SiO2 (crystalline, 298 K) by measurement -> formation enthalpy -217.7 kcal/mol
Pd(CN)2 (298 K) by measurement -> formation enthalpy 56.9 kcal/mol